Laboratory data

composition, source, band gap [eV]
"GaP (cubic, indirect, 4.2 K)", experimental, 2.35
"Zn0.13Mg0.87Se (film, barrier layer lattice-matched to InP, photoluminescence, 298 K)", experimental, 3.52
"Fe2O3 (film, indirect, film formed by plasma oxidation)", experimental, 2.1
InP (direct), experimental, 1.41
"Cu1.95Zn1.1Sn0.96Se4 (powder, kesterite, surface photovoltage transients, 193 K)", experimental, 1.0
"Si (Varshni fit value at 0 K, 0 K)", experimental, 1.16
Cs3Bi2Br9 (undoped), experimental, 2.54
ZnGeN2, experimental, 3.2
TaON (β), experimental, 2.4
"Zn2SiO4 (R-3, willemite)", experimental, 5.4
"Cd0.55Mn0.45Te (E0 gap, from two-LO1-phonon resonance, resonant Raman scattering, 300 K)", experimental, 2.04
"ZnS (β, direct, 300 K)", experimental, 3.58
"Si (Fd-3m, diamond)", experimental, 1.08
"CsPbBi3Se6 (α, orthorhombic)", experimental, 0.55
"LiI (Eu-doped scintillator, 6Li)", experimental, 6.1
"SnS2 (P-3m1, CdI2 type, indirect, allowed transitions, optical absorption, 300 K)", experimental, 2.22
Be0.08Mg0.52Zn0.40O (film), experimental, 5.11
ZnO (300 K), experimental, 3.35
"B (R-3m, beta-rhombohedral, inferred from transport on similar crystals, electrical transport)", experimental, 1.35
"YbB66 (thermal gap from intrinsic conductivity, electrical conductivity vs temperature)", experimental, 1.27
"In0.49Ga0.51P (F-43m, zincblende, direct, lattice-matched to GaAs)", experimental, 1.83
"Ga0.515In0.485P (film, direct, photoluminescence)", experimental, 1.9
"CuI (F-43m, γ, direct)", experimental, 3.1
SiC (hexagonal), experimental, 2.86
"LiLu(MoO4)2 (I41/a, scheelite-type)", experimental, 3.58
"ZnS (F-43m, zincblende, direct, approximate value, optical absorption)", experimental, 3.7
"Si (amorphous, film, hydrogenated, plasma-deposited from SiH4)", experimental, 1.85
"SrO (Fm-3m, NaCl type, approximate)", experimental, 6.0
"ZnSe (F-43m, sphalerite, conduction minimum at Gamma)", experimental, 2.58
"Cs3Sb2I9 (vacancy-ordered perovskite, direct)", experimental, 1.89
"GaAs (F-43m, zinc blende, conduction band minimum at Gamma, 300 K)", experimental, 1.43
Pb2Se2O7 (orthorhombic), experimental, 3.49